Reported measurements

formula	Debye temperature (measured) [K]
Zn (calculated from measured elastic constants, elastic)	305
Ag (polycrystal, from room-temperature elastic constants, elastic, 298 K)	212
Co (P63/mmc, hcp, low-temperature limit, calorimetric, 0 K)	460
SiO2 (coesite, elastic, 298 K)	676
ZrC (Fm-3m, NaCl type, calorimetric)	649
Nb0.25Ta0.75	260
YbOs4Sb12 (Im-3, filled skutterudite, fit between 2 and 3.5 K, Yb occupancy not refined, Yb2O3 impurity present, calorimetric)	226
Ge (fitted where Cv is about half the Dulong-Petit value, calorimetric)	360
Mn (cubic, calorimetric, 293 K)	410
NaCl (fitted to heat capacity curve, calorimetric)	281
Fe (from specific heat between 1/3 and 2/3 of theta; very uncertain, magnetic part hard to separate, calorimetric)	355
Sn (white, low-temperature limit, calorimetric)	195
Al (low-temperature limit, calorimetric, 0 K)	428
Zr75Rh25 (amorphous, calorimetric)	190
Sm (elastic, 298 K)	165
Au (calorimetric)	163